{"formula": "BaIrO3", "source": "lab-measured", "magnetic order": "ferromagnetic"}
{"formula": "Mn5Ge2", "source": "lab-measured", "magnetic order": "ferrimagnetic"}
{"formula": "DyMn2 (Fd-3m, C15)", "source": "lab-measured", "magnetic order": "antiferromagnetic"}
{"formula": "NdS1.40", "source": "lab-measured", "magnetic order": "ferromagnetic"}
{"formula": "Pr (polycrystal, polycrystalline sample; single crystal shows no order at 4.2 K)", "source": "lab-measured", "magnetic order": "antiferromagnetic"}
{"formula": "NiTiF6(H2O)6", "source": "lab-measured", "magnetic order": "ferromagnetic"}
{"formula": "FeCO3 (R-3c, calcite type, natural crystal, 7 wt% impurities)", "source": "lab-measured", "magnetic order": "antiferromagnetic"}
{"formula": "GeFe2O4 (normal spinel)", "source": "lab-measured", "magnetic order": "antiferromagnetic"}
{"formula": "Nd2CuO4 (T' structure, order of Cu moments)", "source": "lab-measured", "magnetic order": "antiferromagnetic"}
{"formula": "La0.75Pr0.25Co2P2 (collinear along c below 35 K)", "source": "lab-measured", "magnetic order": "ferrimagnetic"}
{"formula": "FeF3 (HTB, three 120 degree sublattices)", "source": "lab-measured", "magnetic order": "antiferromagnetic"}
{"formula": "Cr (low temperature)", "source": "lab-measured", "magnetic order": "antiferromagnetic"}